Experimental results

Experiments find that V3In (Pm-3n, A15, metastable phase) has a superconducting temperature of 14 K.
Experiments find that YBa2Cu3O6.85 (orthorhombic, maximum, oxygen content approximate) has a superconducting temperature of 92 K.
Experiments find that Ba2YCu3O7 (nominal rounded value) has a superconducting temperature of 90 K.
Experiments find that BaPb0.76Bi0.24O3 (transition width 1.8 K) has a superconducting temperature of 12 K.
Experiments find that Bi2.2Sr2Ca0.8Cu2O8 has a superconducting temperature of 85 K.
Experiment gives NbN (film, low-Tc film specimen used in tunnel junction) a superconducting temperature of 12 K.
Experiment gives YBa2Cu3O7 a superconducting temperature of 85 K.
Experiments find that La0.4Pr1.4Sr0.2CuO4 (K2NiF4 type, approximate) has a superconducting temperature of 15 K.
Experiment gives Mo4Re2Te8 (PbMo6S8 type) a superconducting temperature of 3.5 K.
Experiment gives Nb (film, 15 nm thick film on sapphire) a superconducting temperature of 8.2 K.
Experiments find that Ti (crystalline bulk element, uncharged) has a superconducting temperature of 0.4 K.
Experiment gives Ir1.5Os0.5Y (P63/mmc, MgZn2 type) a superconducting temperature of 2.4 K.
Experiments find that TlBa2Ca3Cu4O10.5 has a superconducting temperature of 120 K.
Experiments find that Ba2YbCu3O7 (orthorhombic 1-2-3 perovskite, transition midpoint; oxygen content printed as 6+x, O7 nominal) has a superconducting temperature of 90 K.
Experiment gives YBa2(Cu0.995Co0.005)3O7 (orthorhombic, zero resistance, approximate, d about 0) a superconducting temperature of 90 K.
Experiment gives UPt3 a superconducting temperature of 0.45 K.
Experiments find that YBa2Cu2.82Zn0.18O7 (polycrystal) has a superconducting temperature of 40 K.
Experiments find that Y0.9Pr0.1Ba2Cu3O6.95 has a superconducting temperature of 78 K.
Experiments find that Rh5P4 (CaFe2O4 type) has a superconducting temperature of 1.2 K.
Experiment gives FeTe0.5Se0.5 (polycrystal, onset, zero field) a superconducting temperature of 16 K.
Experiments find that Cd (cph) has a superconducting temperature of 0.56 K.
Experiments find that BeB2.75 has a superconducting temperature of 0.7 K.
Experiment gives ErRh4B4 (tetragonal) a superconducting temperature of 8.7 K.
Experiment gives GdMo6Se8 (Chevrel phase) a superconducting temperature of 5.5 K.